Experimental results

composition	core-level binding energy (experimental) [eV]
Nb (4s1/2, for Nb)	55
KI (3d5/2, for I)	618.7
Sn2S3 (Sn 3d5/2, Sn2+, surface-cleaned, for Sn)	485.82
Tb (3d5/2, for Tb)	1242
Au (4f7/2, for Au)	83.98
Cr2O3 (film, Cr 2p, thin oxide on stainless steel, for Cr)	577
Mg(OH)2 (O 1s, average of database entries, for O)	530.9
Te (3p1/2, for Te)	869.5
YPt5Al2 (anti-ZrNi2Al5 type, Y 3d5/2, for Y)	157
Na3PdF6 (1s, first of two components, for F)	685.3
HfO2 (film, 1s, lattice O-Hf component, slightly O-deficient polycrystalline film, for O)	530.33
Zn0.97Mn0.03O (film, 2p3/2, nominal 3 at.% Mn, for Mn)	640.7